compound	Debye temperature (experimental) [K]
Ba8Cu5Ge41 (from thermal expansion)	294
Sr2RuO4 (polycrystal, calorimetric)	414
Hf (calorimetric, 4.62 K)	262
LiCl (low-temperature limit, near 0 K, calorimetric)	422